Laboratory data

## Ca(NO3)2(H2O)4
Measured results
heat of fusion: 8.13 kcal/mol

## Kr (solid)
Measured results
heat of fusion: 0.38 kcal/mol

## HfCl4
Measured results
heat of fusion: 18 kcal/mol

## Na2SO4
Measured results
heat of fusion: 5.83 kcal/mol

## NH3 (solid)
Measured results
heat of fusion: 1.3 kcal/mol

## ErI3 (hexagonal)
Measured results
heat of fusion: 10 kcal/mol

## InSb
Measured results
heat of fusion: 11.41 kcal/mol